Experimental results

Task: give the experimental result for ZnTe (film, at 700 nm).
Answer: refractive index 2.98

Task: give the experimental result for Ca5(PO4)3(OH) (at 589 nm, hydroxyapatite, in the basal plane).
Answer: refractive index 1.651

Task: give the experimental result for Na3Ca2(SO4)3OH (at 589 nm, along c).
Answer: refractive index 1.564

Task: give the experimental result for MgO (at 632 nm).
Answer: refractive index 1.74